Values from experiment

composition, source, unit cell
"HCl (cubic, molecular centres on fcc sites, above 98 K)", experimental, a = 5.47 Å
HgS (cinnabar (B9)), experimental, "a = 4.14 Å, c = 9.49 Å"
"V2F5 (rutile type, impure sample)", experimental, "a = 4.77 Å, c = 3.2 Å"
"Hg0.7Cr0.3Sr2CaCu2O6.2 (powder, 1212, nominal composition, synthesised at 6 GPa)", experimental, a = 3.845 Å
"ZnS (P63mc, wurtzite, 300 K)", experimental, "a = 3.82 Å, c = 6.26 Å"
"La (α, hexagonal)", experimental, "a = 3.774 Å, c = 12.171 Å"
VO2 (D), experimental, "a = 4.59 Å, b = 5.68 Å, c = 4.91 Å"
"Al0.5CoCrCuFeNi (polycrystal, fcc, as-cast)", experimental, a = 3.59 Å